{"formula": "BeO (ceramic, 99.5% purity substrate)", "source": "experimental", "thermal conductivity [W/(m K)]": 250}